Laboratory data

RbBi2 (Fd-3m, MgCu2 type, for Rb-Bi) by measurement -> bond length 3.99 Å
SnCl2 (shortest of several unequal bonds, for Sn-Cl) by measurement -> bond length 2.66 Å
Li (Im-3m, bcc, for Li-Li, 298 K) by measurement -> bond length 3.04 Å
SrCuO2 (Cu1-O1 distance in double chains, for Cu-O) by measurement -> bond length 1.91 Å